Experimental results

composition, source, density [g/cm³]
"Al2O3 (ceramic, microwave sintered, transparent, 0.05 wt% MgO)", experimental, 4
Fe (initial density of shock samples), experimental, 7.9
Gd5Si3, experimental, 7.2
"VS4 (C2/c, patronite, measured specific gravity)", experimental, 2.8
"(BH2NH2)3 (orthorhombic, 298 K)", experimental, 0.96
"Ru (P63/mmc, hcp, 293 K)", experimental, 12
"Zn2SiO4 (R-3, willemite, from X-ray cell)", experimental, 4.2
Ni0.947Al0.053 (nominal Ni-2.5 wt% Al), experimental, 8.6
"TaBr5 (powder, orthorhombic, X-ray density from lattice parameters)", experimental, 5
MoB (tetragonal), experimental, 8.8
V (293 K), experimental, 6.1
Ce, experimental, 6.7
"PbGa2S4 (orthorhombic, calculated from X-ray cell)", experimental, 4.9
"NH4Cl (powder, CsCl type, 300 K)", experimental, 1.5
NbSi2 (hexagonal), experimental, 5.5
"FeS2 (pyrite, 298 K)", experimental, 5
"K4Cu4OCl10 (C2/c, ponomarevite, measured specific gravity)", experimental, 2.8
"Cs2Hg3Sn2S8 (triclinic, calculated from X-ray cell)", experimental, 5.2
"NH4Cr(SO4)2(H2O)12 (alum, 298 K)", experimental, 1.7
UOSe (tetragonal), experimental, 10
"HgIn2Te4 (I-4, defect chalcopyrite, structure assignment uncertain)", experimental, 6.3
"MnO(OH) (manganite, γ)", experimental, 4.3
TeO3, experimental, 5.1
Tl (hcp (α)), experimental, 12
"Al1.3Ge0.7W (P6222, powder, CrSi2 type, X-ray density)", experimental, 9.9
Mo2S3, experimental, 5.8
"SrCO3 (Pnma, strontianite, from specific gravity)", experimental, 3.7
"Pd4S (P-421c, 298 K)", experimental, 10
"SiC (VLS whisker, 298 K)", experimental, 3.2
"Cu2SiTe3 (cubic or tetragonal, 300 K)", experimental, 5.7
"NH4ClO4 (solid, 298 K)", experimental, 2
Th (298 K), experimental, 12